When Sn2P2S6 (second order transition, P21/c to Pc) is measured, the ferroelectric Curie temperature is 339 K.